Measured properties

Q: What melting point has been measured for Sn (body centred tetragonal)?
A: 232 °C.

Q: What melting point has been measured for NaAl(SO4)2(H2O)12 (approximate value)?
A: 60 °C.

Q: What melting point has been measured for K3MoCl6 (congruent)?
A: 865 °C.

Q: What melting point has been measured for MoF5?
A: 70 °C.

Task: give the experimental result for Si4Br10.
Answer: melting point 84 °C

Q: What melting point has been measured for HfC0.99 (Fm-3m, B1)?
A: 3928 °C.

Q: What melting point has been measured for S (rhombic α, ideal, melt of S8 rings only)?
A: 112.8 °C.

Q: What melting point has been measured for Y2O3?
A: 2400 °C.

Q: What melting point has been measured for BBr3?
A: -44 °C.

Task: give the experimental result for ClF2Sb4F21.
Answer: melting point 25 °C

Q: What melting point has been measured for Mo (Im-3m, bcc)?
A: 2610 °C.

Q: What melting point has been measured for Cu3SbS3 (tetrahedrite, skinnerite)?
A: 555 °C.

Task: give the experimental result for GaCl3 (P-1, GaCl3 type, triclinic).
Answer: melting point 78 °C

Task: give the experimental result for Sb (thermodynamic scale).
Answer: melting point 630 °C

Q: What melting point has been measured for ThS2?
A: 1900 °C.

Q: What melting point has been measured for ReOF5?
A: 43.8 °C.

Task: give the experimental result for KH2PO4.
Answer: melting point 256 °C

Task: give the experimental result for Cs2TeCl6 (Fm-3m, K2PtCl6 type, with air excluded).
Answer: melting point 719 °C

Q: What melting point has been measured for Na2S5?
A: 251.8 °C.

Task: give the experimental result for MoO3 (approximate).
Answer: melting point 795 °C

Task: give the experimental result for NaHg.
Answer: melting point 212 °C

Q: What melting point has been measured for W (bcc)?
A: 3380 °C.

Q: What melting point has been measured for Sb (gray, hexagonal)?
A: 630.63 °C.

Q: What melting point has been measured for Pt0.798Ir0.202 (Pt-20 wt% Ir)?
A: 1830 °C.

Task: give the experimental result for As4O6 (monoclinic).
Answer: melting point 314 °C

Q: What melting point has been measured for NaN(SO2F)2?
A: 118 °C.

Task: give the experimental result for LiI(H2O)2 (congruent melting of hydrate).
Answer: melting point 79 °C

Task: give the experimental result for KMg3BSi3O10F2 (boron fluorphlogopite mica).
Answer: melting point 1150 °C

Task: give the experimental result for NbC.
Answer: melting point 3608 °C

Q: What melting point has been measured for GeTe (incongruent)?
A: 725 °C.

Task: give the experimental result for Pt0.442Rh0.558 (nominal Pt-40 wt% Rh).
Answer: melting point 1900 °C

Q: What melting point has been measured for Rh2Si (congruent)?
A: 1650 °C.